| composition | piezoelectric coefficient d33 [pC/N], experimental |
|---|---|
| Na0.5K0.5NbO3 (ceramic, conventionally sintered) | 80 |
| BaTiO3 (orthorhombic, engineered-domain crystal poled along [001]c, under 6 kV/cm dc bias, along [001], 268 K) | 415 |
| PbZn0.3Nb0.6Ti0.1O3 (ceramic) | 200 |
| Ba0.946Ca0.054Ti0.9098Sn0.0902O3 (ceramic, rhombohedral-orthorhombic-tetragonal phase boundary, 298 K) | 700 |
| Ba0.95Ca0.05Ti0.95Sn0.05O3 (ceramic, mixed orthorhombic and tetragonal) | 302 |
| AlN (typical value) | 5 |
| PbZr0.525Ti0.472Fe0.003O3 (ceramic) | 240 |
| Bi0.78Ba0.22Fe0.68Zn0.05Ti0.27O3 (ceramic, perovskite, poled, air-quenched from 600-650 C, 298 K) | 70 |
| K0.46Na0.46Li0.08Nb0.92Bi0.08O3 (ceramic, perovskite, pressureless sintered ceramic) | 83 |
| AlN (film, effective thin-film coefficient d33,f, along c) | 3.9 |
| PbZr0.52Ti0.48O3 (ceramic, sintered in oxygen, poled at 4 MV/m) | 110 |
| Bi0.5K0.5TiO3 (ceramic, with excess bismuth oxide as sintering aid) | 101 |